Values from experiment

Researchers measured Be (polycrystal, grade O-30H) and found that its Young's modulus is 303 GPa.